Measured properties

- InAs: density (experimental) 5.7 g/cm³
- Cu(UO2)2(PO4)2(H2O)8 (meta-torbernite): density (experimental) 3.7 g/cm³
- SiC (4H): density (experimental) 3.2 g/cm³
- GeO2 (α, tetragonal, 293 K): density (experimental) 6.2 g/cm³
- Be (given as specific gravity): density (experimental) 1.8 g/cm³
- NiAl (ordered body centered cubic): density (experimental) 5.9 g/cm³
- Pb2(SO4)(SeO4) (P2221, olsacherite): density (experimental) 6.5 g/cm³
- BeAlSiO4(OH) (P21/c, euclase, given as specific gravity): density (experimental) 3.1 g/cm³
- UPb3 (AuCu3 type, calculated from X-ray lattice constant): density (experimental) 13 g/cm³
- Nd3Co0.5SnS7 (hexagonal, calculated from lattice parameters): density (experimental) 5.1 g/cm³
- Nd(IO3)3 (calculated X-ray density): density (experimental) 5.4 g/cm³
- Cu2(PO4)(OH) (Pnnm, libethenite): density (experimental) 3.9 g/cm³